Values from experiment

Mg2Si (Fm-3m, CaF2 type, indirect, electrical conductivity vs temperature) was studied experimentally, and its band gap equals 0.8 eV. As measured, Cu2O (direct, 2 K) is found to have a band gap of 2.2 eV. GaSb (direct, 300 K) was studied experimentally, and its band gap equals 0.7 eV. InP (F-43m, zinc blende, direct) was studied experimentally, and its band gap equals 1.4 eV. As measured, Te (direct, 300 K) is found to have a band gap of 0.3 eV. As measured, LaF3 (approximate value) is found to have a band gap of 10.0 eV. As measured, AlAs (F-43m, sphalerite, conduction minimum at X) is found to have a band gap of 2.2 eV. Sb (amorphous) was studied experimentally, and its band gap equals 0.1 eV. Ga2O3 (β, monoclinic) was studied experimentally, and its band gap equals 4.7 eV. As measured, Si (Fd-3m, diamond, conduction-band minimum at X) is found to have a band gap of 1.1 eV. Bi2PrNbO7 was studied experimentally, and its band gap equals 2.3 eV. As measured, ZnSnSb2 (298 K) is found to have a band gap of 0.4 eV. As measured, Tb2O3 is found to have a band gap of 3.8 eV. As measured, SnS (film, orthorhombic, indirect, chemical bath deposited at 27 °C) is found to have a band gap of 1.1 eV. Hg0.8Cd0.2Te (direct, 77 K) was studied experimentally, and its band gap equals 0.1 eV. As measured, MoSe2 (2H, bulk) is found to have a band gap of 1.0 eV. AgGaGe5Se12 (orthorhombic) was studied experimentally, and its band gap equals 2.1 eV. As measured, BiTeBr (CdI2 type, approximate value) is found to have a band gap of 0.6 eV. Mg2Ge (298 K) was studied experimentally, and its band gap equals 0.5 eV. CuInSe2 (slightly Cu-poor, about 23% Cu, 300 K) was studied experimentally, and its band gap equals 1.0 eV. SnO2 (approximate value) was studied experimentally, and its band gap equals 3.6 eV. As measured, InAs is found to have a band gap of 0.4 eV. As measured, GaAs (Cr-doped) is found to have a band gap of 1.4 eV. As measured, SiO2 (silica grown on silicon) is found to have a band gap of 9.0 eV. Be0.44Zn0.56O (wurtzite) was studied experimentally, and its band gap equals 4.6 eV. As measured, Ga0.5In0.5P (CuPt-ordered, ordered alloy, smallest gap observed, 298 K) is found to have a band gap of 1.9 eV. Ga2O3 was studied experimentally, and its band gap equals 4.7 eV. As measured, Tl2GeSe3 is found to have a band gap of 1.7 eV. As measured, LaPO4 is found to have a band gap of 8.7 eV. As measured, PbTe (direct, 300 K) is found to have a band gap of 0.3 eV. Si (thermal gap from intrinsic-range conductivity, intrinsic conductivity, 298 K) was studied experimentally, and its band gap equals 1.1 eV. As measured, SiC (R3m, 15R, excitonic gap, exciton binding energy not added, 2 K) is found to have a band gap of 3.0 eV.